KI (full width at half maximum) by measurement -> valence band width 2.4 eV